Laboratory data

Measurements on LaMg0.2Ni0.8FeO4 (Pnma, powder, CaFe2O4 type, extrapolated to 0 K and infinite field) yield a saturation moment per atom of 0.0334 μB.
By experiment, one obtains for Fe0.977Sn0.023 a saturation moment per atom of 2.18 μB.
Measurements on Fe (ground state, quoted as spin moment) yield a saturation moment per atom of 2.2 μB.
By experiment, one obtains for Co (film, fcc, 23 Å film between Cu layers, 298 K) a saturation moment per atom of 1.57 μB.
By experiment, one obtains for Ni0.9516Ti0.0484 (extrapolated to 0 K, 0 K) a saturation moment per atom of 0.43 μB.
Measurements on Pd2MnSb yield a saturation moment per atom of 1.1 μB.
Measurements on Co2MnGa yield a saturation moment per atom of 1.01 μB.
Measurements on SmRh2 (Fd-3m, cubic Laves) yield a saturation moment per atom of 0.177 μB.